Measured properties

## TaN (ε)
Measured results
linear thermal expansion coefficient: 3.2 10⁻⁶/K